Reported measurements

composition, source, thermal conductivity [W/(cm K)]
Ge (600 K), measured, 0.26
"Al2O3 (ceramic, 99% Al2O3 ceramic, bulk density 3.90 g/cm3, 573 K)", measured, 0.159